[measured] VF3 (R-3c, VF3 type, for V-F): bond length = 1.94 Å
[measured] CsSn3F5.5Br1.5 (shortest bond at Sn2 site, for Sn-F): bond length = 1.98 Å
[measured] BeH2 (for Be-H): bond length = 1.45 Å
[measured] Be2AsO4(OH) (average in other of two BeO4 groups, for Be-O): bond length = 1.63 Å